Measured properties

## InP (p-type, cyclotron mass, B along [111], heavy holes, 110 K)
Experimental results
hole mass: 0.6 m_e

## PbS (Fm-3m, rock salt)
Experimental results
hole mass: 0.25 m_e

## Bi2Te3 (R-3m, pocket principal axis m3)
Experimental results
hole mass: 0.086 m_e

## PbS (density-of-states, p-type, 120 K)
Experimental results
hole mass: 0.23 m_e

## HgTe (F-43m, zincblende, 300 K)
Experimental results
hole mass: 0.4 m_e

## Cu2O (polaron mass, light holes)
Experimental results
hole mass: 0.58 m_e

## PbSe (valence band edge, single ellipsoid, units of m0, transverse)
Experimental results
hole mass: 0.034 m_e

## CuBr (F-43m, zincblende, heavy holes)
Experimental results
hole mass: 1.4 m_e

## PbTe (Fm-3m, halite, band curvature mass, L valleys, transverse, 298 K)
Experimental results
hole mass: 0.02 m_e

## InAs (F-43m, zincblende, light holes)
Experimental results
hole mass: 0.024 m_e

## Cu2O (yellow series valence band, from exciton reduced mass, light holes, 4.2 K)
Experimental results
hole mass: 0.64 m_e

## Si (heavy holes, 4 K)
Experimental results
hole mass: 0.54 m_e

## ZnS (average weighted mass)
Experimental results
hole mass: 0.57 m_e

## InP (p-type, cyclotron mass, B along [100], heavy holes, 110 K)
Experimental results
hole mass: 0.56 m_e

## In0.53Ga0.47As (F-43m, zinc blende, heavy hole, along [001])
Experimental results
hole mass: 0.465 m_e

## In0.73Ga0.27As0.60P0.40 (light holes)
Experimental results
hole mass: 0.07 m_e

## PbSe (weighted average)
Experimental results
hole mass: 0.34 m_e

## PtSb2 (Pa-3, pyrite, conductivity mass, 300 K)
Experimental results
hole mass: 0.2 m_e

## GaAs (F-43m, zincblende, below 100 K, light holes)
Experimental results
hole mass: 0.084 m_e

## ZnGeP2 (I-42d, chalcopyrite)
Experimental results
hole mass: 0.5 m_e

## InAs (approximate)
Experimental results
hole mass: 0.33 m_e

## In0.98Mn0.02Sb (film, 1e+20 carriers per cm³, cyclotron mass in very high magnetic field, not band-edge mass, 121 K)
Experimental results
hole mass: 0.051 m_e

## InSb (heavy holes)
Experimental results
hole mass: 0.45 m_e

## SiC (4H, along c)
Experimental results
hole mass: 1.75 m_e